Ba8Ga16Sn30 (Pm-3n, type I clathrate, 300 K) | experimental | thermal conductivity 0.4 W/(m K)
Al (99.9+ purity, 298 K) | experimental | thermal conductivity 220 W/(m K)
SiO2 (quartz, in the basal plane, 373 K) | experimental | thermal conductivity 5.54 W/(m K)
Pt (293 K) | experimental | thermal conductivity 69.02 W/(m K)